| compound | elastic constant C16 [GPa], experimental |
|---|---|
| NaAlSi3O8 (low albite, x2 parallel to b, x1 perpendicular to b and c) | -0.9 |
| CaMg(SiO3)2 (monoclinic, unique axis along z) | -19 |
| CaMoO4 | 13.4 |
| NaAlSi3O8 (low albite, triclinic; x2 parallel to b, x1 perpendicular to b and c) | -0.9 |
| KY(WO4)2 (dielectric axes frame, X=Nm, Y=Ng, Z=Np) | -3.3 |